[lab-measured] Al (Fm-3m, fcc): elastic constant C11 = 107.6 GPa
[lab-measured] Th (298 K): elastic constant C11 = 77 GPa
[lab-measured] KI (cubic, 298 K): elastic constant C11 = 27.4 GPa
[lab-measured] Be: elastic constant C11 = 299 GPa
[lab-measured] CaF2 (4 K): elastic constant C11 = 174 GPa
[lab-measured] GaP (300 K): elastic constant C11 = 141.2 GPa
[lab-measured] Cr (cubic, adiabatic, 298 K): elastic constant C11 = 350 GPa
[lab-measured] Nb (bcc): elastic constant C11 = 247.4 GPa
[lab-measured] CdF2 (Fm-3m, fluorite, 300 K): elastic constant C11 = 182.7 GPa
[lab-measured] InSb (F-43m, zincblende, 298 K): elastic constant C11 = 67.2 GPa
[lab-measured] PbTe: elastic constant C11 = 107.5 GPa
[lab-measured] Fe0.94Si0.06 (cubic, 298 K): elastic constant C11 = 222.3 GPa
[lab-measured] Fe2SiO4 (fayalite (olivine), adiabatic, recommended values, 298 K): elastic constant C11 = 266 GPa
[lab-measured] Ni2MnGa (Fm-3m, L2_1): elastic constant C11 = 152 GPa
[lab-measured] TiO2 (P42/mnm, rutile, 100 K): elastic constant C11 = 284.2 GPa
[lab-measured] Cu (copper, 298 K): elastic constant C11 = 169 GPa